[lab-measured] Cu3SbS4 (F-43m, disordered zincblende, high-temperature phase): density = 4.71 g/cm³
[lab-measured] BeO (hexagonal, theoretical (fully dense) density): density = 3.035 g/cm³